Measured properties

Task: give the experimental result for K3Sb (hexagonal).
Answer: melting point 1085 K

Q: What melting point has been measured for HgIn2Te4 (I-4, defect chalcopyrite, structure assignment uncertain)?
A: 980 K.